{"formula": "Ag3HgPbSbTe5 (mazzettiite, orthorhombic)", "source": "experimental", "unit cell": "a = 16.495 Å, b = 14.762 Å, c = 4.506 Å"}
{"formula": "Pb2Zn2Fe5(AsO4)5O4 (jamesite)", "source": "experimental", "unit cell": "a = 5.622 Å, b = 9.593 Å, c = 10.279 Å"}